The band gap is 5.8 eV for barium monoaluminate and 3.0 eV for molybdenum trioxide (MoO3).